| Crystal | Band gap (eV) |
|---|---|
| B6Si | 0.5 |
| Si | 1.12 |
| CeSi | 0 |
| SiSn2S4 | 2.0 |
| K2EuSiSe5 | 2.0 |
| V3Si | 0 |